{"formula": "RbI (Fm-3m, B1, 298.15 K)", "source": "measured", "formation enthalpy [kJ/mol]": -333.9}
{"formula": "SbO2 (298 K)", "source": "measured", "formation enthalpy [kJ/mol]": -447.99}
{"formula": "BaCl2(H2O)1 (298 K)", "source": "measured", "formation enthalpy [kJ/mol]": -1165.6}
{"formula": "CsBF4 (298 K)", "source": "measured", "formation enthalpy [kJ/mol]": -1887.8}